formula & method & thermal conductivity [W/(m K)] \\
\hline
Zr (873 K) & experiment & 21.52 \\
Ba (200 K) & experiment & 19.4 \\
ZrB2 (ceramic, hot pressed, 97% dense, grain size 22 um, 2273 K) & experiment & 97 \\
K (273 K) & experiment & 99.2 \\
CaF2 (Fm-3m, 250 K) & experiment & 13 \\
Cd3As2 (298 K) & experiment & 11 \\
H2 (solid, normal hydrogen, at triple point, 13.957 K) & experiment & 0.9 \\
Mo (commercial purity, 298 K) & experiment & 142 \\
Ba8Ga16Si30 (lattice part, 298 K) & experiment & 1.2 \\
Cu (approximate value) & experiment & 400 \\
SiO2 (amorphous, film, thermal oxide on Si, roughly constant up to 400 C) & experiment & 1.45 \\
Sn (373 to 393 K) & experiment & 62.1 \\
Ti & experiment & 20.2 \\
AlN (ceramic, solid-phase sintered) & experiment & 70 \\
LaPO4 (P21/c, monazite, approximate, 973 K) & experiment & 1.8 \\
Au0.504Ag0.496 (77 K) & experiment & 24 \\
TaC (Fm-3m, NaCl type) & experiment & 21 \\
Ni (fcc, 298 K) & experiment & 90 \\
Ti3SiC2 (ceramic, 298 K) & experiment & 43 \\
Ca5In2Sb6 (Pbam, 300 K) & experiment & 1.4 \\
YAlO3 (perovskite, undoped, along c, 298 K) & experiment & 13.3 \\
H2O (ice) & experiment & 2 \\
UO2 (1673 K) & experiment & 2.3 \\
SiC (ceramic, 293 K) & experiment & 150 \\
Se (in the basal plane, 400 K) & experiment & 1.5 \\
KAlSi3O8 (orthoclase, monoclinic, tensor component k33, 298 K) & experiment & 4.6 \\
Cu0.9439Sn0.0561 (polycrystal, 10 wt% Sn) & experiment & 54.7 \\
B (polycrystal, 300 K) & experiment & 28 \\
B (273 K) & experiment & 31.8 \\
PbTe (p-type, 1.0 at.% Na, 373 K) & experiment & 2.5 \\
Fe (273 K) & experiment & 76 \\
La (298 K) & experiment & 14.6 \\